Task: give the experimental result for Ca (298.15 K).
Answer: heat capacity 6.05 cal/(mol K)

Task: give the experimental result for ErCl3 (298 K).
Answer: heat capacity 24 cal/(mol K)

Task: give the experimental result for BaCl2(H2O)1 (273 to 307 K).
Answer: heat capacity 28.2 cal/(mol K)

Q: What heat capacity has been measured for CeS (293 K)?
A: 11.94 cal/(mol K).

Q: What heat capacity has been measured for Sm (rhombohedral, 298 K)?
A: 7.06 cal/(mol K).

Q: What heat capacity has been measured for NaCN (I, cubic, 298 K)?
A: 16.82 cal/(mol K).

Q: What heat capacity has been measured for Mn5N2 (293 K)?
A: 43 cal/(mol K).

Task: give the experimental result for Ca(OH)2 (constant value given for the range, 276 to 373 K).
Answer: heat capacity 21.4 cal/(mol K)

Task: give the experimental result for Ce2S3 (298 K).
Answer: heat capacity 30.766 cal/(mol K)

Task: give the experimental result for Yb (fcc, 298 K).
Answer: heat capacity 6.14 cal/(mol K)

Q: What heat capacity has been measured for ZnS (F-43m, sphalerite, 298 K)?
A: 10.841 cal/(mol K).

Task: give the experimental result for Sn (I41/amd, white, 298 K).
Answer: heat capacity 6.5 cal/(mol K)